Measured properties

As measured, Cs2Mo6S6 (P63/m, Tl2Mo6Se6 type, shortest of the Mo-chalcogen distances, for Mo-S) is found to have a bond length of 2.477 Å.
As measured, CaPd(CN)4(H2O)5 (C3-N3, uncertainty about 0.05 A, for C-N) is found to have a bond length of 1.16 Å.
As measured, BeO (P63mc, wurtzite, single bond along c, for Be-O, along c) is found to have a bond length of 1.64 Å.
Pb3O4 (P42/mbc, minium, Pb(IV)-O, four longer bonds, for Pb-O) was studied experimentally, and its bond length equals 2.176 Å.
SrNa2P4O12 (P4/nbm, tetragonal, for Sr-O) was studied experimentally, and its bond length equals 2.572 Å.
YBa2Cu3O7 (Pmmm, orthorhombic, Cu(2)-O(2) in-plane bond, for Cu-O) was studied experimentally, and its bond length equals 1.932 Å.
U2N2S (P-3m1, Ce2O2S type, for U-N, 4 K) was studied experimentally, and its bond length equals 2.29 Å.
As measured, BaFe12O19 (P63/mmc, magnetoplumbite, Ba-O(5), for Ba-O) is found to have a bond length of 2.865 Å.
As measured, K4(PO2NH)4(H2O)4 (P21/c, for P-O) is found to have a bond length of 1.5 Å.
BN (hexagonal (h-BN), for B-N, in the basal plane) was studied experimentally, and its bond length equals 1.45 Å.
As measured, Pd84Si16 (amorphous, mean distance from partial pair distribution, for Pd-Pd) is found to have a bond length of 2.76 Å.
As measured, GdBrH2 (R-3m, for Gd-Br) is found to have a bond length of 2.876 Å.
UIr2 (Fd-3m, MgCu2 type (C15), for Ir-Ir, 293 K) was studied experimentally, and its bond length equals 2.6549 Å.
As measured, Cd0.74Zn1.76Fe(P2O7)2 (C2221, mean of four, P4 site, for P-O) is found to have a bond length of 1.5362 Å.
As measured, KIO2F2 (Pca21, for I-F) is found to have a bond length of 1.99 Å.
FeSb3 (Im-3, skutterudite, shorter edge of pnicogen ring, for Sb-Sb) was studied experimentally, and its bond length equals 2.907 Å.